Nb (polycrystal, for C, 1203 to 2073 K) by measurement -> activation energy of diffusion 37.9 kcal/mol
Cu (alloys 0-9.25 at% Zn, for Zn, 914 to 1157 K) by measurement -> activation energy of diffusion 42 kcal/mol
Tl (α, for Tl, in the basal plane, 408 to 503 K) by measurement -> activation energy of diffusion 22.6 kcal/mol
Fe (γ, 4.0 at% C, for C, 1023 to 1573 K) by measurement -> activation energy of diffusion 31.9 kcal/mol